Reported measurements

## Si (1273 K)
Experimental results
thermal conductivity: 26 W/(m K)

## Cu (natural crystal, undeformed, strongly purity dependent, 20 K)
Experimental results
thermal conductivity: 9200 W/(m K)

## W (873 K)
Experimental results
thermal conductivity: 112 W/(m K)

## C (Fd-3m, diamond, type IIa, 0-1 ppm N, 298 K)
Experimental results
thermal conductivity: 2000 W/(m K)